Researchers measured Cu (conductivity, ideal phonon-limited part, 300 K) and found that its resistivity is 1.7 μΩ cm.
When Fe (293 K) is measured, the resistivity is 9.7 μΩ cm.
When Tb (hexagonal, 298 K) is measured, the resistivity is 114 μΩ cm.
Researchers measured Zn (hexagonal, in the basal plane) and found that its resistivity is 5.8 μΩ cm.